formula	unit cell (lab-measured)
Cu8S5 (F-43m, geerite, cubic)	a = 5.41 Å
Co2MnGe (Fm-3m, Cu2MnAl type)	a = 5.75 Å